Experimental results

Experiment gives ZnIn2S4 (polytype IIIb) a unit cell of c = 37.02 Å. Experiments find that Pb2CoF6 (P42/nbc, tetragonal) has a unit cell of a = 7.92 Å, c = 16.42 Å.